Values from experiment

NaBr (Fm-3m, NaCl type, for Na, 773 to 953 K) | measured | activation energy of diffusion 1.53 eV
GaAs (apparent activation energy, for Li) | measured | activation energy of diffusion 1 eV
Nb (α phase (H in solid solution), for H, 233 to 833 K) | measured | activation energy of diffusion 0.109 eV
Ni (for Ni, 973 to 1373 K) | measured | activation energy of diffusion 2.94 eV
Nb (Im-3m, bcc, self-diffusion, component assigned to divacancy mechanism, for Nb) | measured | activation energy of diffusion 5.41 eV
Ba (for H, 473 to 893 K) | measured | activation energy of diffusion 0.196 eV
Si (intrinsic, neutral-vacancy term, for P) | measured | activation energy of diffusion 3.66 eV
Si (for B) | measured | activation energy of diffusion 3.87 eV
NiO (lattice diffusion, via vacancies, for Ni) | measured | activation energy of diffusion 2.56 eV
CaO (for Ca, 1738 to 2033 K) | measured | activation energy of diffusion 2.79 eV
Ta (α, for H, 253 to 573 K) | measured | activation energy of diffusion 0.14006 eV
Si (for Ga, 1416 to 1666 K) | measured | activation energy of diffusion 3.39 eV